In the laboratory, SrLaGaO4 (I4/mmm, K2NiF4 type) shows a density of 6.388 g/cm³.
According to lab measurements, YB4 (tetragonal, theoretical density) has a density of 4.36 g/cm³.